Measured properties

When La0.8Pb0.2Fe0.5Ti0.5O3 (powder, orthorhombic perovskite, mean over mixed Fe/Ti site, for Fe-O) is measured, the bond length is 2.008 Å.
When Mo6Se8 (rhombohedral, intracluster d1, longer Mo-Mo bond in Mo6 octahedron, for Mo-Mo) is measured, the bond length is 2.836 Å.
Researchers measured Sb2S3 (amorphous, for Sb-S) and found that its bond length is 2.5 Å.
When MnF2 (P42/mnm, rutile, two shorter bonds of the MnF6 octahedron, for Mn-F) is measured, the bond length is 2.102 Å.
Researchers measured Tm (for Tm-Tm) and found that its bond length is 3.447 Å.
When (NH4)2V(H2O)6(SO4)2 (Tutton's salt, mean over the V(H2O)6 octahedron, for V-O) is measured, the bond length is 2.15 Å.
Researchers measured Ba2Zn2Fe12O22 (R-3m, Y-type hexaferrite, octahedral Fe(4) site, 18h, shortest, for Fe-O) and found that its bond length is 1.981 Å.
When K2ScFSi4O10 (I4/m, narsarsukite type, for Sc-O) is measured, the bond length is 2.07 Å.
Researchers measured YCl3(H2O)6 (P2/c, for Y-Cl) and found that its bond length is 2.74 Å.
Researchers measured Cs2Pt(CN)4Cl0.3 (Pt-Pt spacing along chain, for Pt-Pt) and found that its bond length is 2.86 Å.
Researchers measured BeAl2O4 (chrysoberyl, mean of six, octahedral Al(2) site, for Al-O) and found that its bond length is 1.938 Å.
When PbLu3Nb6Cl15O6 (shortest, O-bridged edge of Nb6 cluster, for Nb-Nb) is measured, the bond length is 2.79 Å.